Measured properties

[measured] SiO2 (at 1.22364e+06 nm, quartz, at 245 GHz, along c, 298 K): refractive index = 2.2
[measured] GeO2 (amorphous, glass): refractive index = 1.6
[measured] LiNbO3 (at 633 nm, trigonal, 5 mol% MgO-doped, in the basal plane): refractive index = 2.3
[measured] CaCO3 (R-3c, at 431 nm, calcite, in the basal plane): refractive index = 1.7
[measured] KBH4 (at 589 nm): refractive index = 1.5
[measured] Al2O3 (R-3c, at 299792 nm, sapphire, at 1 THz): refractive index = 3.1
[measured] KHSO4 (at 589 nm, orthorhombic, single value): refractive index = 1.5
[measured] NH4Ga(SO4)2(H2O)12 (at 718 nm, alum, 288 to 294 K): refractive index = 1.5